Experiments find that Mn2Si (for Mn, 170 to 500 K) has an effective paramagnetic moment of 3.9 μB.
Experiment gives Cs2MoOCl5 (from Curie-Weiss susceptibility, for Mo) an effective paramagnetic moment of 1.6 μB.
Experiments find that TiBe1.8Cu0.2 (for Ti, 35 to 120 K) has an effective paramagnetic moment of 1.8 μB.